Experimental results

composition, source, bond length [Å]
K2PbNi(NO2)6 (for Ni-N), experimental, 2.08